Experiment gives MnSnF8 (powder, for Mn) an effective paramagnetic moment of 4.62 μB.